Measured properties

composition & method & defect level below the conduction band [eV] \\
\hline
Si (donor, substitutional, ionisation energy, for P) & experiment & 0.045 \\
SiC (P63mc, 6H, for V) & experiment & 0.85 \\